composition, source, core-level binding energy [eV]
"Pd (3d5/2, approximate, for Pd)", lab-measured, 335
"Tl (4p1/2, for Tl)", lab-measured, 720.9
"Yb (4s, for Yb)", lab-measured, 480
"Ca3(VO4)2 (powder, O 1s, for O)", lab-measured, 529.7
"InCl3 (3d5/2, for In)", lab-measured, 445.8
"Ag (3d5/2, Al K-alpha source, for Ag)", lab-measured, 368.26
"V2O5 (film, V 2p, oxide formed on Zr-V-N film worn at 500 C, approximate, for V)", lab-measured, 516.8
"As2O3 (3s, for As)", lab-measured, 208
"CsCl (2p3/2, for Cl)", lab-measured, 197.5
"CuAl0.997Eu0.003O2 (delafossite, Al 2p, C 1s at 284.6 eV, electrospun fibres, for Al)", lab-measured, 74.09
"La0.8K0.2MnO3 (powder, La 3d5/2, for La)", lab-measured, 833.8
"WN (N 1s, for N)", lab-measured, 397.3
"AlF3 (powder, β, Al 2p, referenced to Au 4f7/2 at 84 eV, for Al)", lab-measured, 77.8
"SrCrO4 (3d5/2, for Sr)", lab-measured, 132.7
"Na (Im-3m, (110) face, bcc, 2p, bulk component, for Na)", lab-measured, 30.595
"TiC (2p3/2, for Ti)", lab-measured, 454.9
"Zr (3s, for Zr)", lab-measured, 430.3
"Cu (3p, average of unresolved doublet, for Cu)", lab-measured, 74
"K2PdBr4 (3d, for Br)", lab-measured, 69.6
"RbI (3d5/2, for Rb)", lab-measured, 110